Values from experiment

formula	heat capacity (experimental) [J/(mol K)]
NbN (298.15 K)	38.99
Ag (fcc, room temperature or 0-100 C mean)	25.2
Co (298 K)	24.79
Nb (mean over range, 273 to 373 K)	23
Ir (mean over the range, 285 to 373 K)	26
U3As4 (298.15 K)	187.53
ThC (Fm-3m, rock-salt, 298 K)	44
Gd (298.15 K)	37.2